Experimental results

Experiments find that BN (cubic (cBN), 298 to 1273 K) has a linear thermal expansion coefficient of 4.9 10⁻⁶/K.

Experiments find that KH2PO4 (along a) has a linear thermal expansion coefficient of 22 10⁻⁶/K.

Experiment gives Sb (polycrystal, cast, specific gravity 6.88, 123 K) a linear thermal expansion coefficient of 7.91 10⁻⁶/K.

Experiments find that KI (Fm-3m, NaCl structure, 600 K) has a linear thermal expansion coefficient of 45.8 10⁻⁶/K.

Experiments find that BeO (ceramic, 99.6% purity) has a linear thermal expansion coefficient of 7.5 10⁻⁶/K.

Experiment gives SiO2 (amorphous, vitreous silica, approximate value) a linear thermal expansion coefficient of 0.55 10⁻⁶/K.

Experiments find that LiAlSiO4 (β-eucryptite, 298 K) has a linear thermal expansion coefficient of -6 10⁻⁶/K.

Experiment gives LaPO4 (P21/c, monazite) a linear thermal expansion coefficient of 10 10⁻⁶/K.

Experiments find that Cr3C2 (ceramic, 293 to 1273 K) has a linear thermal expansion coefficient of 11.77 10⁻⁶/K.

Experiments find that Si (diamond) has a linear thermal expansion coefficient of 2.56 10⁻⁶/K.

Experiments find that BN (ceramic, parallel to pressing direction, 2.08 g/cm3, contains 6% B2O3, 348 to 1773 K) has a linear thermal expansion coefficient of 6.7 10⁻⁶/K.

Experiments find that Mn3Zn0.41Ag0.41N (polycrystal, antiperovskite, mean below 220 K, antiferromagnetic phase) has a linear thermal expansion coefficient of 2.31 10⁻⁶/K.

Experiment gives Y3Al5O12 (garnet) a linear thermal expansion coefficient of 7 10⁻⁶/K.

Experiments find that CaCO3 (R-3c, calcite, along c, 313 K) has a linear thermal expansion coefficient of 26.21 10⁻⁶/K.

Experiments find that Mn (Im-3m, δ, bcc) has a linear thermal expansion coefficient of 41.6 10⁻⁶/K.

Experiment gives La0.3Sr0.7CoO3 (oxygen-deficient) a linear thermal expansion coefficient of 28.8 10⁻⁶/K.

Experiments find that SrF2 (140 K) has a linear thermal expansion coefficient of 12.3 10⁻⁶/K.

Experiments find that Al2O3 (ceramic, 99.5% purity, dense, 673 to 873 K) has a linear thermal expansion coefficient of 8.3 10⁻⁶/K.

Experiments find that La2Zr2O7 (293 to 1273 K) has a linear thermal expansion coefficient of 9.1 10⁻⁶/K.

Experiment gives KBr (rocksalt) a linear thermal expansion coefficient of 38.5 10⁻⁶/K.

Experiments find that Mn3Ag0.8Co0.2N (Pm-3m, polycrystal, antiperovskite, negative expansion near magnetic transition, 260 to 300 K) has a linear thermal expansion coefficient of -3.92 10⁻⁶/K.

Experiments find that Zn has a linear thermal expansion coefficient of 30.5 10⁻⁶/K.

Experiment gives SnO2 (P42/mnm, cassiterite, along c) a linear thermal expansion coefficient of 4.86 10⁻⁶/K.

Experiment gives AlAs (F-43m, zincblende, nominal 20-1000 C mean, from bond distances, 293 to 1273 K) a linear thermal expansion coefficient of 5.3 10⁻⁶/K.

Experiments find that Al2O3 (α, in the basal plane, 200 to 273 K) has a linear thermal expansion coefficient of 3.75 10⁻⁶/K.

Experiments find that LaOCl (P4/nmm, powder, PbFCl type, along a, 301 to 793 K) has a linear thermal expansion coefficient of 13.6 10⁻⁶/K.

Experiments find that YBa2Cu3O7 (ceramic, 65% dense, in air, from fit to data, 298 to 400 K) has a linear thermal expansion coefficient of 8.21 10⁻⁶/K.

Experiment gives Na3Zr2Si2PO12 (ceramic, NaSICON, 298 to 973 K) a linear thermal expansion coefficient of 5.72 10⁻⁶/K.

Experiments find that ZnGeP2 (tetragonal, along a) has a linear thermal expansion coefficient of 7.8 10⁻⁶/K.

Experiments find that Ca0.5Zr2(PO4)3 (powder, NZP type, along a, 298 to 1273 K) has a linear thermal expansion coefficient of -2.57 10⁻⁶/K.

Experiment gives Y3Al5O12 (Yb-doped) a linear thermal expansion coefficient of 7.5 10⁻⁶/K.

Experiments find that Sn has a linear thermal expansion coefficient of 21.42 10⁻⁶/K.